Values from experiment

## Ag2Pb22Sb20S53 (tubulite, monoclinic, calculated from X-ray cell)
Experimental results
density: 6.05 g/cm³

## Th(BH4)4 (P43212)
Experimental results
density: 2.53 g/cm³

## C (graphite (α), 293 K)
Experimental results
density: 2.26 g/cm³

## Ce(IO3)3 (calculated X-ray density)
Experimental results
density: 5.35 g/cm³

## Mo2S3 (P21/m, monoclinic)
Experimental results
density: 5.91 g/cm³

## Cr2B
Experimental results
density: 6.57 g/cm³

## Cd2P2O7
Experimental results
density: 4.97 g/cm³

## CdS (Ag-activated scintillator)
Experimental results
density: 4.8 g/cm³

## NaMgF3 (Pnma, neighborite)
Experimental results
density: 3.03 g/cm³

## Cu6Pb2AgBi11S22 (P21/m, paderaite, X-ray density)
Experimental results
density: 6.91 g/cm³

## Na2SO4 (thenardite)
Experimental results
density: 2.7 g/cm³

## Na0.71Ca0.29Al1.29Si2.71O8 (plagioclase)
Experimental results
density: 2.64 g/cm³

## NbCl4 (monoclinic, 298 K)
Experimental results
density: 3.2 g/cm³

## CaSO4(H2O)2 (alabaster)
Experimental results
density: 2.3 g/cm³

## Cs3BiCl6 (298 K)
Experimental results
density: 3.64 g/cm³

## La0.3333Yb1.6667Zr2O7 (Fm-3m, fluorite, theoretical density from XRD lattice parameter)
Experimental results
density: 7.378 g/cm³

## Tb (298 K)
Experimental results
density: 8.27 g/cm³

## LiClO4
Experimental results
density: 2.4 g/cm³

## SiO2 (thermal oxide on Si)
Experimental results
density: 2.2 g/cm³

## CaTh(PO4)2 (P21/c, brabantite, monazite type, calculated from cell)
Experimental results
density: 5.27 g/cm³

## TlSnPS4 (orthorhombic, X-ray density)
Experimental results
density: 4.61 g/cm³

## Bi (native mineral, specific gravity)
Experimental results
density: 9.7 g/cm³

## As (R-3m, arsenic structure, 299 K)
Experimental results
density: 5.776 g/cm³

## Pt (cast and hammered, 298 K)
Experimental results
density: 21.5 g/cm³

## CaZr0.985Ti0.015O3 (theoretical X-ray density)
Experimental results
density: 4.66 g/cm³

## Ba2.77Sb2.16SnS8 (orthorhombic, calculated from X-ray cell)
Experimental results
density: 4.418 g/cm³

## Gd6Si2.5S14 (hexagonal, calculated from X-ray cell)
Experimental results
density: 5.04 g/cm³

## Cu3DyS3 (P-3, trigonal)
Experimental results
density: 5.94 g/cm³

## Pb27Al1.6Mn0.4(Si6O15)2(SO4)2O10(OH)24 (hexagonal)
Experimental results
density: 6.37 g/cm³

## SrEr2S4 (I-43d, Th3P4 type)
Experimental results
density: 5.9 g/cm³

## P2O5 (amorphous)
Experimental results
density: 2.52 g/cm³

## Ag2AsS2 (P2/c, dervillite)
Experimental results
density: 5.62 g/cm³